Rb2Ge4Se10 (monoclinic, calculated from X-ray cell) by measurement -> density 4.334 g/cm³
NH4ReO4 (298 K) by measurement -> density 3.97 g/cm³
MgAl2O4 (1000 K) by measurement -> density 3.512 g/cm³
CuY3SiS7 (hexagonal) by measurement -> density 4.069 g/cm³
Cu2ZnSnS4 (tetragonal, directly measured) by measurement -> density 4.49 g/cm³
Cu0.735Ni0.265 (25 wt% Ni) by measurement -> density 8.94 g/cm³
Pb2O (amorphous) by measurement -> density 8.342 g/cm³
Sn (Fd-3m, α (grey, diamond), 293 K) by measurement -> density 5.769 g/cm³
Cs3Sb (Fm-3m, cubic) by measurement -> density 4.4 g/cm³
CdPo (F-43m, sphalerite) by measurement -> density 7.2 g/cm³
K2(UO2)(SO4)2(H2O)2 (292 K) by measurement -> density 3.363 g/cm³
Co2Y3 (Pnnm, X-ray density) by measurement -> density 5.58 g/cm³